[experimental] Bi4Rh (hexagonal): superconducting temperature = 2.7 K
[experimental] Bi2Sr2CaCu2O8 (film, approximate, epitaxial film grown by MBE): superconducting temperature = 81 K